Values from experiment

Task: give the experimental result for Ge (for Cd, 1073 K).
Answer: solid solubility 1e+18 per cm³